Measured properties

Measurements on Ge (high-purity, 300 K) yield a thermal conductivity of 0.6 W/(cm K). Measurements on Cu (fcc, 173 K) yield a thermal conductivity of 4.3 W/(cm K). By experiment, one obtains for Ag (298 K) a thermal conductivity of 4 W/(cm K). Measurements on TaN (2765.3 K) yield a thermal conductivity of 0.33 W/(cm K).